Values from experiment

Researchers measured Mg0.85Fe0.15SiO3 (orthopyroxene, displacement along [010], along [100]) and found that its transverse speed of sound is 4.847 km/s.

When FeSiO3 (Pbca, orthoferrosilite, Voigt-Reuss-Hill average, 298 K) is measured, the transverse speed of sound is 3.72 km/s.

When Al2O3 (R-3c, α-Al2O3, Hill average of single-crystal constants, 300 K) is measured, the transverse speed of sound is 6.401 km/s.

When Mn2SiO4 (isotropic average, from elastic constants, 500 K) is measured, the transverse speed of sound is 3.573 km/s.

When MnO (Fm-3m, rock salt, Hill average of single-crystal constants, 280 K) is measured, the transverse speed of sound is 3.587 km/s.

When C (Fd-3m, diamond, derived from measured elastic constants) is measured, the transverse speed of sound is 12.3 km/s.

Researchers measured V and found that its transverse speed of sound is 2.77 km/s.

Researchers measured TlCdF3 (Pm-3m, cubic perovskite, Hill average of single-crystal elastic constants, 298 K) and found that its transverse speed of sound is 1.756 km/s.

Researchers measured MgO (along [100], 293 K) and found that its transverse speed of sound is 6.43 km/s.

Researchers measured Mg2SiO4 (forsterite, displacement along [010], along [101]) and found that its transverse speed of sound is 4.784 km/s.

Researchers measured CdTe (low temperature, along [110]) and found that its transverse speed of sound is 1.87 km/s.

When MgSiO3 (enstatite) is measured, the transverse speed of sound is 4.85 km/s.

When BeO (ceramic, Thermalox grade, sample density 2.84 g/cm3) is measured, the transverse speed of sound is 7.03 km/s.

When GaAs (n-type, piezoelectrically active shear wave, along [110]) is measured, the transverse speed of sound is 3.35 km/s.

When Y3Al5O12 (garnet, along [001]) is measured, the transverse speed of sound is 5.03 km/s.

Researchers measured NaCl0.215Br0.785 (Fm-3m, rock salt, Hill average from single-crystal elastic constants, 300 K) and found that its transverse speed of sound is 1.985 km/s.

Researchers measured Hg2Cl2 (tetragonal, isotropic Hill average from single-crystal elastic constants, 298 K) and found that its transverse speed of sound is 0.978 km/s.

When Mg0.85Fe0.15SiO3 (orthopyroxene, displacement along [100], along [010]) is measured, the transverse speed of sound is 4.857 km/s.

Researchers measured Na0.42Ca0.58Al1.58Si2.42O8 (plagioclase, displacement along [100], along [010]) and found that its transverse speed of sound is 3.53 km/s.

Researchers measured Mg1.86Fe0.14SiO4 (olivine, displacement along [100], along [011]) and found that its transverse speed of sound is 4.876 km/s.

When GaAs (along [111], 293 K) is measured, the transverse speed of sound is 2.79 km/s.

Researchers measured Mg2SiO4 (forsterite, displacement along [0-11], along [011]) and found that its transverse speed of sound is 4.727 km/s.

Researchers measured FeSiO3 (polycrystal, orthopyroxene) and found that its transverse speed of sound is 3.72 km/s.

Researchers measured CdSe (hexagonal, along c, 293 K) and found that its transverse speed of sound is 1.521 km/s.

Researchers measured Hg2Cl2 (calomel, polarised along [010], along [100], 293 K) and found that its transverse speed of sound is 1.3054 km/s.

When Al2O3 (α, quasi-shear, polarised along [001], along [100], 293 K) is measured, the transverse speed of sound is 6.78 km/s.

When La2CuO4 (orthorhombic, average derived from single-crystal elastic constants) is measured, the transverse speed of sound is 3.25 km/s.

When MgAl7O11.5 (Fd-3m, spinel, displacement in (100) plane, along [100]) is measured, the transverse speed of sound is 6.61 km/s.

Researchers measured BP (F-43m, zincblende, TA2 mode, along [110]) and found that its transverse speed of sound is 7.3 km/s.

When V2O3 (R-3c, α-Al2O3 type (trigonal), Hill average, 273 K) is measured, the transverse speed of sound is 4.058 km/s.

When CaMgSi2O6 (diopside, displacement along [010], along [001]) is measured, the transverse speed of sound is 4.51 km/s.

Researchers measured TeO2 (slow shear wave) and found that its transverse speed of sound is 0.62 km/s.